Experimental results

By experiment, one obtains for BeO (hexagonal) an elastic constant C33 of 491.6 GPa.
Measurements on AlN (P63mc, wurtzite, 298 K) yield an elastic constant C33 of 389 GPa.
By experiment, one obtains for SiO2 (α-quartz, adiabatic, constant field, 298 K) an elastic constant C33 of 105.75 GPa.
Measurements on SiO2 (α quartz, constant electric field) yield an elastic constant C33 of 107.2 GPa.
By experiment, one obtains for In (tetragonal, 293 K) an elastic constant C33 of 44.4 GPa.
By experiment, one obtains for Re (hexagonal, 298 K) an elastic constant C33 of 683.5 GPa.
By experiment, one obtains for NH4H2AsO4 (293 K) an elastic constant C33 of 29.56 GPa.
By experiment, one obtains for Hf (P63/mmc, hcp, 298 K) an elastic constant C33 of 196.9 GPa.
By experiment, one obtains for SiO2 (α-quartz) an elastic constant C33 of 106.4 GPa.
By experiment, one obtains for FeCl3C6.87 (stage 1 graphite intercalation compound, HOPG-based, c-axis oriented) an elastic constant C33 of 15.8 GPa.
Measurements on SiO2 (quartz) yield an elastic constant C33 of 106 GPa.
By experiment, one obtains for U (α, 298 K) an elastic constant C33 of 267.1 GPa.
By experiment, one obtains for CaMg2 (hexagonal, adiabatic, 298 K) an elastic constant C33 of 61.63 GPa.
By experiment, one obtains for Ru (hexagonal, 298 K) an elastic constant C33 of 624 GPa.
By experiment, one obtains for Al0.97Sc0.03N (film, c-axis textured film) an elastic constant C33 of 346 GPa.
By experiment, one obtains for Al2O3 (500 K) an elastic constant C33 of 491.82 GPa.